Reported measurements

Experiments find that Na9Sm(Si2Se6)2 (monoclinic) has a unit cell of a = 7.005 Å, b = 12.085 Å, c = 7.913 Å.

Experiments find that PtBi2 (Pa-3, C2 (pyrite type)) has a unit cell of a = 6.683 Å.